[experimental] Fe (sublimation enthalpy to gaseous atoms): cohesive energy = 418 kJ/mol
[experimental] Cu (heat of sublimation): cohesive energy = 338.1 kJ/mol